Laboratory data

[measured] CoO (representative literature value, for Co): activation energy of diffusion = 159 kJ/mol
[measured] Cu (fcc, for Cu): activation energy of diffusion = 196.88 kJ/mol